In0.07Pb0.93 (polycrystal, for Ag, 403 to 523 K) by measurement -> activation energy of diffusion 54.8 kJ/mol
Be (for Be) by measurement -> activation energy of diffusion 147.5 kJ/mol
Co0.89Ni0.11 (polycrystal, paramagnetic region, for Co, 1417 to 1570 K) by measurement -> activation energy of diffusion 266.3 kJ/mol
Ag (polycrystal, for Cr, 1023 to 1215 K) by measurement -> activation energy of diffusion 210 kJ/mol
Zr (β, for H) by measurement -> activation energy of diffusion 34.7 kJ/mol
Fe (Fm-3m, γ, for C) by measurement -> activation energy of diffusion 140 kJ/mol
Pb0.497Tl0.503 (polycrystal, for Tl, 479 to 596 K) by measurement -> activation energy of diffusion 94.3 kJ/mol
Ni0.95Sn0.05 (polycrystal, chemical interdiffusion, for Sn, 1223 to 1473 K) by measurement -> activation energy of diffusion 253 kJ/mol
Au (for Au) by measurement -> activation energy of diffusion 184 kJ/mol
Al (fcc, for Cu) by measurement -> activation energy of diffusion 133.9 kJ/mol
Ag (for Ag) by measurement -> activation energy of diffusion 184.4 kJ/mol
V (for O) by measurement -> activation energy of diffusion 121.42 kJ/mol
Cu0.533Zn0.467 (polycrystal, β, ordered, lower end of ordered range, curved Arrhenius plot, for Zn, 573 K) by measurement -> activation energy of diffusion 134 kJ/mol
Pu0.5Zr0.5 (εβ, intrinsic diffusion in concentration gradient, for Pu, 973 to 1143 K) by measurement -> activation energy of diffusion 117.2 kJ/mol
Pb (for Ni, 481 to 593 K) by measurement -> activation energy of diffusion 44.5 kJ/mol
Ag0.83Au0.17 (110mAg tracer, for Ag, 908 to 1225 K) by measurement -> activation energy of diffusion 184.4 kJ/mol
Al0.468Ni0.532 (polycrystal, for Ni, 1273 to 1623 K) by measurement -> activation energy of diffusion 274.2 kJ/mol
Co (β, for Co, 1045 to 1321 K) by measurement -> activation energy of diffusion 273.8 kJ/mol
Fe (γ, for Fe) by measurement -> activation energy of diffusion 293 kJ/mol
SiO2 (amorphous, molecular water diffusivity, for H2O) by measurement -> activation energy of diffusion 71.2 kJ/mol
Pu0.2Zr0.8 (intrinsic diffusion in alloy, for Zr) by measurement -> activation energy of diffusion 188.6 kJ/mol
NiO (Fm-3m, rock salt, for Ni) by measurement -> activation energy of diffusion 254 kJ/mol
Ta (for C, 1723 to 2473 K) by measurement -> activation energy of diffusion 162 kJ/mol
Nb (bcc, for Nb, 1354 to 2690 K) by measurement -> activation energy of diffusion 395.6 kJ/mol